Reported measurements

LiTaO3 (at 633 nm, r51, clamped) | experimental | Pockels coefficient 20 pm/V
LiNbO3 (at 633 nm, r22, unclamped, absolute value, congruent, 2.5 mol% ZrO2, 298 K) | experimental | Pockels coefficient 6 pm/V
KNbO3 (at 633 nm, orthorhombic perovskite, r13, clamped, 295 K) | experimental | Pockels coefficient 21 pm/V
LiTaO3 (r33, unclamped (low frequency), 298 K) | experimental | Pockels coefficient 33 pm/V
LiNbO3 (r33, unclamped) | experimental | Pockels coefficient 32.6 pm/V
CdS (P63mc, at 589 nm, wurtzite, effective rc = r33-(n1/n3)^3 r13, unclamped) | experimental | Pockels coefficient 4 pm/V
LiNbO3 (at 3390 nm, effective rc, unclamped) | experimental | Pockels coefficient 18 pm/V
ZnS (P63mc, at 633 nm, wurtzite, r13, clamped) | experimental | Pockels coefficient -0.92 pm/V
Ca2Nb2O7 (at 630 nm, r12, clamped) | experimental | Pockels coefficient 6.7 pm/V
HIO3 (at 632.8 nm, α, r41, unclamped, low frequency, 298 K) | experimental | Pockels coefficient 6.6 pm/V
LiNbO3 (at 633 nm, trigonal 3m, r13, clamped) | experimental | Pockels coefficient 8.6 pm/V
HgS (at 630 nm, point group 32, r41) | experimental | Pockels coefficient 1.4 pm/V
KTiOAsO4 (r33, clamped) | experimental | Pockels coefficient 40 pm/V
LiNbO3 (at 633 nm, r22, clamped, absolute value, congruent, 2.5 mol% ZrO2, 298 K) | experimental | Pockels coefficient 3.6 pm/V
KH2PO4 (at 550 nm, tetragonal, r63) | experimental | Pockels coefficient -10.5 pm/V
InP (F-43m, at 1060 nm, zincblende, r41, unclamped (constant stress)) | experimental | Pockels coefficient -1.45 pm/V
LiNbO3 (at 633 nm, trigonal 3m, r33, clamped) | experimental | Pockels coefficient 30.8 pm/V
LiTaO3 (at 633 nm, r22, clamped) | experimental | Pockels coefficient 1 pm/V
LiTaO3 (r13, 298 K) | experimental | Pockels coefficient 7.5 pm/V
KTiOAsO4 (at 632.8 nm, r13, unclamped, low frequency, 298 K) | experimental | Pockels coefficient 11.5 pm/V
SiO2 (at 600 nm, quartz, r11 = -r21 = -r62) | experimental | Pockels coefficient -0.47 pm/V
Ba2NaNb5O15 (at 633 nm, orthorhombic, tungsten bronze type, r42) | experimental | Pockels coefficient 92 pm/V
RbH2PO4 (r63) | experimental | Pockels coefficient 11 pm/V
Ba0.25Sr0.75Nb2O6 (at 633 nm, effective rc = r33-(no/ne)^3 r13, clamped) | experimental | Pockels coefficient 1090 pm/V
Pb0.93La0.07(Zr0.62Ti0.38)0.9825O3 (ceramic, perovskite, linear coefficient) | experimental | Pockels coefficient 443 pm/V
LiNbO3 (at 550 nm, r13, 300 K) | experimental | Pockels coefficient 8.6 pm/V
ZnTe (F-43m, at 690 nm, zincblende, r41, unclamped) | experimental | Pockels coefficient 3.97 pm/V
BaTiO3 (at 546 nm, effective combination r_c (not r33 alone), unclamped, flux-grown, poled, 500 Hz, 298 K) | experimental | Pockels coefficient 106 pm/V
Ba2NaNb5O15 (at 633 nm, mm2, r42) | experimental | Pockels coefficient 92 pm/V
LiTaO3 (at 633 nm, r33, clamped (strain-free)) | experimental | Pockels coefficient 30.3 pm/V
KH2PO4 (r63) | experimental | Pockels coefficient -8.8 pm/V
Ba2NaNb5O15 (at 632.8 nm, r23, unclamped) | experimental | Pockels coefficient 13.5 pm/V